Laboratory data

Experiments find that In2O3 (In 4d, for In) has a core-level binding energy of 19 eV. Experiment gives Ta2O5 (Ta 4f7/2, surface covered by octadecyl phosphate monolayer (shifted +0.4 eV from bare oxide), aliphatic C 1s at 285.0 eV, for Ta) a core-level binding energy of 26.8 eV. Experiment gives La2Hf2O7 (Fd-3m, film, pyrochlore, 4f5/2, approximate, C 1s at 284.6 eV, for Hf) a core-level binding energy of 19 eV. Experiment gives CdSe (4d, relative to valence-band maximum, for Cd) a core-level binding energy of 10.04 eV. Experiment gives Mg (2p3/2, for Mg) a core-level binding energy of 49.8 eV. Experiment gives Pb (5p1/2, for Pb) a core-level binding energy of 106.6 eV. Experiments find that (NH4)2SnCl6 (Sn 3d5/2, referenced to Au 4f5/2 at 87.0 eV, for Sn) has a core-level binding energy of 486 eV. Experiment gives BaTiO3 (2p1/2, O 1s set at 531.0 eV, for Ti) a core-level binding energy of 465.6 eV. Experiment gives ZnS (2p3/2, for S) a core-level binding energy of 162 eV. Experiments find that Ga (L3 (2p3/2), for Ga) has a core-level binding energy of 1116 eV. Experiments find that SiO2 (Si 2p, for Si) has a core-level binding energy of 103.6 eV. Experiment gives Mn2O3 (2p3/2, for Mn) a core-level binding energy of 640.9 eV. Experiments find that MgO (Mg 1s, oxide on sputtered surface of sintered Ti75Mg25 alloy, for Mg) has a core-level binding energy of 1304.5 eV. Experiments find that Al2O3 (R-3c, sapphire, 1s, for O) has a core-level binding energy of 531.6 eV. Experiment gives Na (2s, apparently relative to vacuum level, for Na) a core-level binding energy of 65.7 eV. Experiments find that YBa2Cu3O7 (film, Ba 3d5/2, cuprate component, for Ba) has a core-level binding energy of 777.6 eV.